InOOH exhibits a band gap of 3.7 eV. What is the band gap of YH₃? It is 2.45 eV.